Reported measurements

According to lab measurements, TlBr has an electronic permittivity of 5.41. In the laboratory, CdTe (F-43m, zincblende) shows an electronic permittivity of 6.9. In the laboratory, ZnO (in the basal plane) shows an electronic permittivity of 4. In the laboratory, TlCl (cubic) shows an electronic permittivity of 4.76. In the laboratory, Al2O3 (corundum, at optical frequencies, along c) shows an electronic permittivity of 3.1. In the laboratory, Ge25Sb15Se60 (film, extrapolated from n^2 against wavelength squared) shows an electronic permittivity of 8.71. In the laboratory, VO2 (semiconducting (low-temperature), perpendicular to c axis of the rutile cell, in the basal plane, 298 K) shows an electronic permittivity of 9.7. In the laboratory, EuB6 (bound-electron part extrapolated to zero frequency, free-electron term subtracted) shows an electronic permittivity of 4.7. According to lab measurements, KCl (Fm-3m, NaCl type, at optical frequencies) has an electronic permittivity of 2.19. According to lab measurements, Hg0.6Cd0.4Te (300 K) has an electronic permittivity of 11. According to lab measurements, RbF (Fm-3m, NaCl type) has an electronic permittivity of 1.9. In the laboratory, SiC (300 K) shows an electronic permittivity of 6.52. According to lab measurements, GaP has an electronic permittivity of 9.084. In the laboratory, LiI (square of refractive index) shows an electronic permittivity of 3.8. According to lab measurements, KF (Fm-3m, B1) has an electronic permittivity of 1.85. In the laboratory, ZnTe shows an electronic permittivity of 6.7. In the laboratory, GaN shows an electronic permittivity of 5.3. In the laboratory, SiC (P63mc, α) shows an electronic permittivity of 6.73. In the laboratory, MgO (optical frequencies) shows an electronic permittivity of 2.95. According to lab measurements, CsCl (Pm-3m, CsCl type) has an electronic permittivity of 2.62. In the laboratory, CaF2 (fluorite, at optical frequencies) shows an electronic permittivity of 2.06. According to lab measurements, CdSe (P63mc, wurtzite) has an electronic permittivity of 6.4. According to lab measurements, KCl (table mostly at 300 K) has an electronic permittivity of 2.1. In the laboratory, SiC (F-43m, film, zincblende) shows an electronic permittivity of 6.7.